Reported measurements

In the laboratory, XeF6 (Fm-3c, IV (cubic), basal F, hexamer, for Xe-F) shows a bond length of 1.9 Å.